Task: give the experimental result for Sn4P3 (R-3m, Bi3Se4 type).
Answer: unit cell a = 3.967 Å, c = 35.3 Å